Experiment gives Er3Ga5O12 (Ia-3d, garnet) a unit cell of a = 12.25 Å.
Experiments find that Cu3PS4 (enargite type) has a unit cell of b = 6.326 Å.
Experiments find that BeB12 (δ, hexagonal) has a unit cell of a = 5.46 Å, c = 12.42 Å.
Experiments find that Ag1.55Cu0.45S (form I (cubic, Z=4), 573 K) has a unit cell of a = 6.11 Å.
Experiment gives ZrCr2 (P63/mmc, C36) a unit cell of a = 5.1 Å, c = 16.611 Å.
Experiment gives SrTiO3 (perovskite, 298 K) a unit cell of a = 3.905 Å.
Experiment gives Na0.68Ni(Fe(CN)6)0.72 (Fm-3m, cubic, contains 23 wt% water) a unit cell of a = 10.23 Å.
Experiments find that RbCd4Ga5Se12 (rhombohedral, hexagonal axes) has a unit cell of a = 14.356 Å, c = 9.774 Å.
Experiments find that Cd(NH3)6I2 (K2PtCl6 type) has a unit cell of a = 11.04 Å.
Experiment gives LiCaNiF6 (P-31c, LiCaAlF6 type) a unit cell of a = 5.06 Å.
Experiments find that Mg(UO2)2(AsO4)2(H2O)12 (P42/n, novacekite) has a unit cell of a = 7.11 Å.
Experiments find that Ca3Fe2O6(H2O)6 (isometric) has a unit cell of a = 12.74 Å.
Experiments find that Ta2O5 (orthorhombic, possibly a subcell) has a unit cell of a = 6.18 Å, b = 3.66 Å, c = 3.89 Å.
Experiment gives Ca14MgSb10.8Sn0.2 (powder, nominal composition) a unit cell of a = 16.73 Å, c = 22.62 Å.
Experiment gives ZrW2 (Fd-3m, MgCu2 type (C15)) a unit cell of a = 7.619 Å.
Experiments find that Ba2YCu3O6.7 (115 K) has a unit cell of a = 3.822 Å, b = 3.88 Å, c = 11.719 Å.